Experimental results

Task: give the experimental result for Co2CrAl.
Answer: magnetic order ferromagnetic

Q: What magnetic order has been measured for EuGa2 (low-temperature phase, metamagnetic behaviour in field)?
A: antiferromagnetic.

Q: What magnetic order has been measured for Ni (ccp)?
A: ferromagnetic.

Q: What magnetic order has been measured for Pt3Fe (Fm-3m, fcc, atomically disordered)?
A: ferromagnetic.

Task: give the experimental result for Sn0.98Mn0.02Te (1e+20 carriers per cm³).
Answer: magnetic order ferromagnetic

Q: What magnetic order has been measured for Ce (hexagonal)?
A: antiferromagnetic.

Q: What magnetic order has been measured for MgFe2O4 (inverse spinel)?
A: ferrimagnetic.

Task: give the experimental result for Sr2IrO4.
Answer: magnetic order antiferromagnetic

Q: What magnetic order has been measured for MnAl (τ, disordered fcc, near-stoichiometric composition, disordered)?
A: antiferromagnetic.

Q: What magnetic order has been measured for TbFeO3 (Fe sublattices slightly canted, Tb collinear, below 10 K)?
A: antiferromagnetic.

Q: What magnetic order has been measured for CuF2 (canted spins, weak ferromagnetism)?
A: antiferromagnetic.

Q: What magnetic order has been measured for Gd4Bi3?
A: ferromagnetic.